Task: give the experimental result for Ca2Nb2O7 (at 632.8 nm, middle principal value).
Answer: refractive index 2.16

Q: What refractive index has been measured for MgSO4(H2O)7 (at 589 nm, epsomite, anisotropic crystal)?
A: 1.46.

Task: give the experimental result for Ca5(PO4)3Cl (at 589 nm, chlorapatite, synthetic crystal, in the basal plane).
Answer: refractive index 1.6684

Q: What refractive index has been measured for TiO2 (P42/mnm, at 589 nm, rutile, mean refractive index over directions)?
A: 2.76.

Task: give the experimental result for NaAlSi3O8 (at 589 nm, feldspar, least principal value).
Answer: refractive index 1.525

Q: What refractive index has been measured for N2 (at 488 nm, solid, 60 K)?
A: 1.22.

Task: give the experimental result for Al2O3 (film, visible region, approximate).
Answer: refractive index 1.75

Task: give the experimental result for ZnO (at 589 nm).
Answer: refractive index 2.018

Task: give the experimental result for PbSeO4 (at 589 nm, kerstenite, greatest principal value).
Answer: refractive index 1.98

Q: What refractive index has been measured for KHCO3 (at 589 nm, least principal value, 298 K)?
A: 1.38.

Task: give the experimental result for Mg2B2O5(H2O) (at 589 nm, ascharite, middle principal value).
Answer: refractive index 1.64

Q: What refractive index has been measured for K2Pd(CN)4(H2O)1 (least principal value)?
A: 1.428.

Task: give the experimental result for ZnRb2(SO4)2(H2O)6 (at 589 nm, greatest principal value, 298 K).
Answer: refractive index 1.4975

Q: What refractive index has been measured for W (at 579 nm, body-centered cubic)?
A: 2.76.

Q: What refractive index has been measured for GaAs (at 500 nm)?
A: 4.394.

Task: give the experimental result for Ba2NaNb5O15 (at 633 nm, orthorhombic tungsten bronze, greatest principal value, 298 K).
Answer: refractive index 2.326